UB12 (Fm-3m, D2f) by measurement -> unit cell a = 7.47 Å
Cu6Sn5 (η') by measurement -> unit cell a = 11.022 Å, b = 7.282 Å, c = 9.827 Å
ErBa2Cu3O7 (nominal O7) by measurement -> unit cell b = 3.885 Å
BaAl2Si2O8 (celsian) by measurement -> unit cell a = 8.63 Å, b = 13.1 Å, c = 14.41 Å